As measured, SnI4 (298 K) is found to have a formation enthalpy of -214.3 kJ/mol.
As measured, P2O3 is found to have a formation enthalpy of -817.2 kJ/mol.
As measured, As (yellow, 298 K) is found to have a formation enthalpy of 15 kJ/mol.
ZnO (298 K) was studied experimentally, and its formation enthalpy equals -348.5 kJ/mol.
Tl2O (hexagonal, 298 K) was studied experimentally, and its formation enthalpy equals -178 kJ/mol.
As measured, La2(SeO3)3 (298.15 K) is found to have a formation enthalpy of -2852.2 kJ/mol.
As measured, HgF2 (298 K) is found to have a formation enthalpy of -418 kJ/mol.
ZrF4 (C2/c, monoclinic, 298 K) was studied experimentally, and its formation enthalpy equals -1911.3 kJ/mol.
As measured, OsS2 is found to have a formation enthalpy of -147 kJ/mol.
FeSi2.33 (α) was studied experimentally, and its formation enthalpy equals -59 kJ/mol.
Mg3N2 was studied experimentally, and its formation enthalpy equals -461 kJ/mol.
As measured, USn3 (298 K) is found to have a formation enthalpy of -96.6 kJ/mol.
As measured, Na4UO5 (298.15 K) is found to have a formation enthalpy of -2457 kJ/mol.
As measured, Fe2O3 (R-3c, hematite, 298.15 K) is found to have a formation enthalpy of -823.2 kJ/mol.
MgSO4 (298.15 K) was studied experimentally, and its formation enthalpy equals -1284.9 kJ/mol.
AgAs3Se5 (298 K) was studied experimentally, and its formation enthalpy equals -112.5 kJ/mol.
As measured, BaO (298 K) is found to have a formation enthalpy of -527.6 kJ/mol.
As measured, Fe(H2PO4)3 (298 K) is found to have a formation enthalpy of -3875.2 kJ/mol.
K2CO3 (298 K) was studied experimentally, and its formation enthalpy equals -1150 kJ/mol.
As measured, WCl5 (from gas enthalpy less sublimation heat, uncertainty 41.8, 298.15 K) is found to have a formation enthalpy of -512.96 kJ/mol.
As measured, XeF6 (solid, 298.15 K) is found to have a formation enthalpy of -360 kJ/mol.
As measured, Tb2O3 (Ia-3, C-type cubic (bixbyite), 298 K) is found to have a formation enthalpy of -1870 kJ/mol.
HgS (black, 298 K) was studied experimentally, and its formation enthalpy equals -54.01 kJ/mol.
As measured, PbBr2 (Pnma, C23, 298 K) is found to have a formation enthalpy of -277 kJ/mol.